Experimental results

Experiments find that Ba2Al4Si6O20(H2O)8 (P21212, at 589 nm, edingtonite, middle principal value) has a refractive index of 1.553. Experiment gives GaAs (at 4000 nm, 298 K) a refractive index of 3.304. Experiment gives (NH4)2SO4 (at 431 nm, greatest principal value, 298 K) a refractive index of 1.5445. Experiment gives NH4HF2 (at 589 nm, solid, single value) a refractive index of 1.39. Experiments find that KNbO3 has a refractive index of 2.3. Experiment gives CoSO4(H2O)7 (P21/c, at 589 nm, bieberite, middle principal value) a refractive index of 1.482. Experiment gives PbCl2 (film, at 550 nm) a refractive index of 2.3. Experiments find that C (Fd-3m, at 589 nm, diamond, natural mineral) has a refractive index of 2.4. Experiments find that CaMgSi2O6 (C2/c, at 589 nm, diopside, crystallized from glass at 1350 C, greatest principal value) has a refractive index of 1.694. Experiments find that KCl (wavelength not stated; infrared window material) has a refractive index of 1.49. Experiments find that LiYF4 (I41/a, at 1060 nm, scheelite, Nd-doped, in the basal plane) has a refractive index of 1.4481. Experiment gives AlSb (F-43m, zincblende) a refractive index of 3.18.